Measured properties

Fe (polycrystal, α) | experimental | shear modulus 82 GPa
Ag | experimental | shear modulus 30 GPa
PbF2 (Fm-3m, fluorite, Hill average of single-crystal elastic constants, 298 K) | experimental | shear modulus 22 GPa
Ho (P63/mmc, A3 (hexagonal)) | experimental | shear modulus 27 GPa
Al2O3 (R-3c, ceramic, α, 99.9% pure, grain size 15-45 um) | experimental | shear modulus 162 GPa
Ni | experimental | shear modulus 77 GPa
ZrC0.964 (ceramic, hot-pressed, 3% porosity, adjusted to zero porosity, 298 K) | experimental | shear modulus 162 GPa
Pb | experimental | shear modulus 5.4 GPa